- PbSO3 (scotlandite): monoclinic angle β (measured) 106.23 °
- Sm2GeO5 (Q1 type, monoclinic): monoclinic angle β (measured) 108 °
- Sb5O7I (2MC (alpha)): monoclinic angle β (measured) 120.1 °
- LaPO4 (monazite): monoclinic angle β (measured) 103.63 °
- Se (monoclinic): monoclinic angle β (measured) 90.8 °
- Ca3Cu3(PO4)4 (monoclinic): monoclinic angle β (measured) 124.08 °
- Nd2Si2O7 (powder, type G (pseudo-orthorhombic, P21/n)): monoclinic angle β (measured) 90 °
- Cs3AlAs2 (monoclinic): monoclinic angle β (measured) 99.68 °
- Pu (monoclinic, 294 K): monoclinic angle β (measured) 101.81 °
- Ba(UO2)2(PO4)2(H2O)6 (meta-uranocircite II, monoclinic, synthetic): monoclinic angle β (measured) 90.6 °
- PbTm0.5Nb0.5O3 (ceramic, perovskite, pseudo-monoclinic, pseudo-monoclinic perovskite subcell, 298 K): monoclinic angle β (measured) 90.75 °
- Fe2Al4Si2O10(OH)4 (chloritoid): monoclinic angle β (measured) 101.6 °
- Mn(H2PO4)2(H2O)2 (P21/n setting): monoclinic angle β (measured) 94.79 °
- ErCrS3 (monoclinic): monoclinic angle β (measured) 95.6 °
- CrTa2O6 (monoclinic trirutile): monoclinic angle β (measured) 91.05 °
- CaSO4(H2O)2 (gypsum, monoclinic): monoclinic angle β (measured) 113.83 °
- CsH2PO4 (III (paraelectric, monoclinic), B21/m pseudo-orthorhombic cell, Z=4, 298 K): monoclinic angle β (measured) 90.22 °
- Cr2(OH)(NH3)10Cl5(H2O)2: monoclinic angle β (measured) 128.1 °
- MgCl2(H2O)6 (bischofite): monoclinic angle β (measured) 94 °
- Na7.33Ag0.67Ge4Se10 (monoclinic): monoclinic angle β (measured) 105.86 °
- BaCo2Si2O7: monoclinic angle β (measured) 90.299 °
- Ba1.2Mn8O16 (hollandite): monoclinic angle β (measured) 89.96 °
- Ba(VO)(PO4)(H2PO4)(H2O): monoclinic angle β (measured) 102.32 °
- K3B5PO10(OH)3 (monoclinic): monoclinic angle β (measured) 95.71 °